Experimental results

According to lab measurements, Cu (373 K) has a thermal conductivity of 388 W/(m K).

In the laboratory, Ce shows a thermal conductivity of 11 W/(m K).

According to lab measurements, SiC (ceramic, sintered, 293 K) has a thermal conductivity of 180 W/(m K).

In the laboratory, Cu shows a thermal conductivity of 401 W/(m K).

In the laboratory, Ge (approximate low-temperature maximum, enriched to 96% Ge-74) shows a thermal conductivity of 4000 W/(m K).

In the laboratory, Cu (polycrystal, rolled and annealed foil, typical) shows a thermal conductivity of 392 W/(m K).

In the laboratory, ZrSiO4 (ceramic, zircon, corrected to zero porosity, 873 K) shows a thermal conductivity of 4.6 W/(m K).

According to lab measurements, Ta (bcc, 298 K) has a thermal conductivity of 58 W/(m K).

According to lab measurements, Tm (along a, 298 K) has a thermal conductivity of 14 W/(m K).

In the laboratory, Au (Fm-3m, fcc, 273 to 373 K) shows a thermal conductivity of 311 W/(m K).

In the laboratory, Lu1.94Yb0.06O3 (3 mol% Yb-doped) shows a thermal conductivity of 11 W/(m K).

According to lab measurements, LaSc3(BO3)4 (monoclinic, Nd-doped) has a thermal conductivity of 2.8 W/(m K).

In the laboratory, CrN (Fm-3m, rock salt) shows a thermal conductivity of 12 W/(m K).

According to lab measurements, Ti (>99% purity) has a thermal conductivity of 17 W/(m K).

According to lab measurements, Ni0.78Cr0.22 (80 Ni, 20 Cr, taken as weight percent, 873 K) has a thermal conductivity of 22 W/(m K).

According to lab measurements, NaCl (at 0 or 20 C) has a thermal conductivity of 7.1 W/(m K).